As measured, Mg (for Mg, along c, 740 to 908 K) is found to have a diffusion prefactor D0 of 1 cm²/s.
Pb0.497Tl0.503 (for Pb, 480 to 596 K) was studied experimentally, and its diffusion prefactor D0 equals 0.213 cm²/s.
As measured, Ge (intrinsic, tracer self-diffusion, for Ge, 1039 to 1201 K) is found to have a diffusion prefactor D0 of 7.8 cm²/s.
As measured, Ti (α, for Fe, in the basal plane, 877 to 1136 K) is found to have a diffusion prefactor D0 of 0.0047 cm²/s.
As measured, Zr (α, for Mo, 873 to 1123 K) is found to have a diffusion prefactor D0 of 6.2e-08 cm²/s.
Ti (β, bcc, high-temperature branch of curved Arrhenius plot, for Ti) was studied experimentally, and its diffusion prefactor D0 equals 1.1 cm²/s.
Si (intrinsic, isoconcentration diffusion, for As) was studied experimentally, and its diffusion prefactor D0 equals 60 cm²/s.
As measured, Ni0.621Pd0.379 (chemical interdiffusion, for Ni, 900 to 1200 K) is found to have a diffusion prefactor D0 of 0.18 cm²/s.
As measured, Zn (for Cu) is found to have a diffusion prefactor D0 of 2 cm²/s.
As measured, Ge (for Ge) is found to have a diffusion prefactor D0 of 13.6 cm²/s.
As measured, Fe (α, for N, 773 to 1123 K) is found to have a diffusion prefactor D0 of 0.0078 cm²/s.
Al2O3 (self-diffusion, above 1600 C, for O) was studied experimentally, and its diffusion prefactor D0 equals 1900 cm²/s.